Laboratory data

Ba2Fe30O46 (X-type hexagonal ferrite, 293 K) by measurement -> magnetic anisotropy constant 0.14 MJ/m³
Fe3O4 (magnetite, 290 K) by measurement -> magnetic anisotropy constant -0.0136 MJ/m³
Co (hcp, 293 K) by measurement -> magnetic anisotropy constant 0.43 MJ/m³
NiFe2O4 (spinel, 4.2 K) by measurement -> magnetic anisotropy constant -0.012 MJ/m³